Values from experiment

LaAl2 by measurement -> superconducting temperature 3.3 K
RuSr2GdCu2O8 (P4/mbm, oxygen-deficient) by measurement -> superconducting temperature 45 K
La1.862Sr0.138CuO4 (transition width 4 K) by measurement -> superconducting temperature 36 K
Sr4Ti1.2Cr0.8O6Fe2As2 (P4/nmm) by measurement -> superconducting temperature 6 K
La1.81Sr0.19CuO4 by measurement -> superconducting temperature 33 K
YBa2Cu2.75Ni0.25O7 by measurement -> superconducting temperature 63.9 K
PrOs4Sb12 (upper of two transitions, attributed to Pr-deficient regions) by measurement -> superconducting temperature 1.85 K
UNi2Al3 by measurement -> superconducting temperature 1.1 K
Tb1.2Mo6Se8 (Chevrel phase, upper end of transition width, zero pressure) by measurement -> superconducting temperature 5.7 K
Nb3Ru2 (tetragonal) by measurement -> superconducting temperature 1.2 K
CaSi2 (I41/amd, α-ThSi2 type, phase made at high pressure) by measurement -> superconducting temperature 1.58 K
Hg3NbF6 by measurement -> superconducting temperature 7 K
TlBa2Ca2Cu3O9 (approximate) by measurement -> superconducting temperature 120 K
La1.7Dy0.1Sr0.2CuO4 (onset, oxygen content 4-y) by measurement -> superconducting temperature 32 K
YBa2Cu3O6.45 (orthorhombic) by measurement -> superconducting temperature 45 K
Bi2Sr2Ca2Cu3O10 (oxygen deficient) by measurement -> superconducting temperature 110 K
Bi2Sr2Ca2Cu3O10 (Bi2223, Pb partly substituted for Bi) by measurement -> superconducting temperature 110 K
HgBa2CuO4 (Hg1201, maximum, optimally oxygen-doped, nominal oxygen content) by measurement -> superconducting temperature 97 K
YBa2Cu3O7 (film, highest for mixed a- and c-axis oriented sputtered films, off-stoichiometric metals) by measurement -> superconducting temperature 87.4 K
Ir3La (R-3m, Be3Nb type) by measurement -> superconducting temperature 2.46 K
Tl1.1Ca0.9Ba2Cu2.1O7.1 (Tl1122, primitive tetragonal) by measurement -> superconducting temperature 80 K
Nb3Sn0.9Al0.1 (Pm-3n, A15) by measurement -> superconducting temperature 18.6 K
B2LuRu (Pnma, oP16 (B2LuRu type)) by measurement -> superconducting temperature 9.86 K
CeFe(As0.5P0.5)O0.95F0.05 by measurement -> superconducting temperature 13 K
Hg2Na (P6/mmm, AlB2 type) by measurement -> superconducting temperature 1.62 K
Cd2Re2O7 by measurement -> superconducting temperature 0.97 K
Pb0.75Bi0.25 by measurement -> superconducting temperature 8.7 K
YBa2Cu3O7 (untwinned, oxygen content 7-delta) by measurement -> superconducting temperature 90.5 K
Nb0.63Ti0.37 (Im-3m, bcc) by measurement -> superconducting temperature 9.2 K
Cu25Zr75 (amorphous, metallic glass) by measurement -> superconducting temperature 3.18 K
La2C2I2 by measurement -> superconducting temperature 1.72 K
Nb0.203Mo0.282Ru0.336Rh0.076Pd0.103 (hcp) by measurement -> superconducting temperature 6.1 K